{"formula": "NaCl (Fm-3m, halite, 500 K)", "source": "lab-measured", "elastic constant C44 [GPa]": 12}
{"formula": "V", "source": "lab-measured", "elastic constant C44 [GPa]": 42}
{"formula": "K (120 K)", "source": "lab-measured", "elastic constant C44 [GPa]": 2.4}
{"formula": "Si (pure, 298 K)", "source": "lab-measured", "elastic constant C44 [GPa]": 80}
{"formula": "V (Im-3m, bcc)", "source": "lab-measured", "elastic constant C44 [GPa]": 43}
{"formula": "Al68.7Pd21.7Mn9.6 (quasicrystal)", "source": "lab-measured", "elastic constant C44 [GPa]": 65}
{"formula": "NiO (Fm-3m, NaCl-type)", "source": "lab-measured", "elastic constant C44 [GPa]": 110}
{"formula": "Ti0.8619Cr0.1381 (β (bcc), brine quenched)", "source": "lab-measured", "elastic constant C44 [GPa]": 44}
{"formula": "Be3Al2Si6O18 (beryl, 298 K)", "source": "lab-measured", "elastic constant C44 [GPa]": 65}
{"formula": "Li (298 K)", "source": "lab-measured", "elastic constant C44 [GPa]": 8.8}
{"formula": "Mg1.8Fe0.2SiO4 (olivine, 700 K)", "source": "lab-measured", "elastic constant C44 [GPa]": 58}
{"formula": "AlSb (adiabatic, 298 K)", "source": "lab-measured", "elastic constant C44 [GPa]": 42}
{"formula": "Ca", "source": "lab-measured", "elastic constant C44 [GPa]": 16}
{"formula": "KCl (298 K)", "source": "lab-measured", "elastic constant C44 [GPa]": 6.3}
{"formula": "Ag0.96Au0.04 (294 K)", "source": "lab-measured", "elastic constant C44 [GPa]": 47}
{"formula": "Be (P63/mmc, hcp, 298 K)", "source": "lab-measured", "elastic constant C44 [GPa]": 171}
{"formula": "In (293 K)", "source": "lab-measured", "elastic constant C44 [GPa]": 6.5}
{"formula": "Si", "source": "lab-measured", "elastic constant C44 [GPa]": 80}
{"formula": "Nb0.832Mo0.168 (Im-3m, bcc, 300 K)", "source": "lab-measured", "elastic constant C44 [GPa]": 30}
{"formula": "NH4Br (cubic, 300 K)", "source": "lab-measured", "elastic constant C44 [GPa]": 7.2}
{"formula": "Th (Fm-3m, fcc, 300 K)", "source": "lab-measured", "elastic constant C44 [GPa]": 48}
{"formula": "WC", "source": "lab-measured", "elastic constant C44 [GPa]": 328}
{"formula": "Cu2MnAl (bcc, 298 K)", "source": "lab-measured", "elastic constant C44 [GPa]": 94}
{"formula": "MgO (300 K)", "source": "lab-measured", "elastic constant C44 [GPa]": 156}